By experiment, one obtains for ZrC (for C) a diffusion prefactor D0 of 14 cm²/s.

Measurements on Ag0.83Au0.17 (198Au tracer, for Au, 991 to 1220 K) yield a diffusion prefactor D0 of 0.48 cm²/s.

By experiment, one obtains for Si (for Tl, 1378 to 1633 K) a diffusion prefactor D0 of 16.5 cm²/s.

By experiment, one obtains for Ni (Fm-3m, fcc, for D) a diffusion prefactor D0 of 0.0053 cm²/s.

Measurements on Cu (for Co, 1116 to 1349 K) yield a diffusion prefactor D0 of 1.93 cm²/s.

Measurements on Al (polycrystal, for In, 673 to 873 K) yield a diffusion prefactor D0 of 0.123 cm²/s.

By experiment, one obtains for ZrO1.994 (for O, 973 to 1273 K) a diffusion prefactor D0 of 0.0011 cm²/s.

By experiment, one obtains for Co0.938Ni0.062 (for Ni, 1486 to 1641 K) a diffusion prefactor D0 of 5.4 cm²/s.

Measurements on Al (for Zr, 804 to 918 K) yield a diffusion prefactor D0 of 730 cm²/s.

By experiment, one obtains for Fe (α and δ, dilute solution, for P, 1123 to 1733 K) a diffusion prefactor D0 of 2.9 cm²/s.

Measurements on Mo0.85W0.15 (for W, 1773 to 2473 K) yield a diffusion prefactor D0 of 1.4 cm²/s.

Measurements on Al (for Ag, 723 to 905 K) yield a diffusion prefactor D0 of 0.08 cm²/s.